[lab-measured] UO2 (811 K): thermal conductivity = 3.8 W/(m K)
[lab-measured] BeO (301.4 K): thermal conductivity = 219 W/(m K)
[lab-measured] Al2O3 (R-3c, sapphire, 77 K): thermal conductivity = 962 W/(m K)
[lab-measured] C (pyrolytic graphite, in the basal plane, 300 K): thermal conductivity = 1960 W/(m K)
[lab-measured] S (orthorhombic, 298 K): thermal conductivity = 0.27 W/(m K)
[lab-measured] Cu (approximate typical value): thermal conductivity = 400 W/(m K)
[lab-measured] BaCu2Te2 (α-BaCu2S2 type, as-prepared, degenerate semiconductor, 300 K): thermal conductivity = 2.3 W/(m K)
[lab-measured] Mn (273 K): thermal conductivity = 8 W/(m K)
[lab-measured] Gd2Zr2O7 (ceramic, sintered bulk, some porosity; from diffusivity with Neumann-Kopp heat capacity, 1273 K): thermal conductivity = 0.8 W/(m K)
[lab-measured] TaC (Fm-3m, ceramic, rock salt, 298 K): thermal conductivity = 22 W/(m K)
[lab-measured] SrTiO3 (La-doped, 300 K): thermal conductivity = 9.1 W/(m K)
[lab-measured] U (673 K): thermal conductivity = 35 W/(m K)